Experimental results

By experiment, one obtains for LiF (300 K) a pressure derivative of the bulk modulus of 5.143. Measurements on BeO (P63mc, wurtzite) yield a pressure derivative of the bulk modulus of 5.52. By experiment, one obtains for LiCl a pressure derivative of the bulk modulus of 5.63. Measurements on Ag (Fm-3m, polycrystal, fcc) yield a pressure derivative of the bulk modulus of 6.1. By experiment, one obtains for Mg2SiO4 (Pnma, forsterite, adiabatic modulus) a pressure derivative of the bulk modulus of 4.97. By experiment, one obtains for Fe (P63/mmc, hcp, equation-of-state fit extrapolated to zero pressure) a pressure derivative of the bulk modulus of 4.52. Measurements on YBa2Cu4O8 (powder, Birch equation fit with B0=112 GPa) yield a pressure derivative of the bulk modulus of 8. By experiment, one obtains for CaSiO3 (perovskite, 298 K) a pressure derivative of the bulk modulus of 4.8.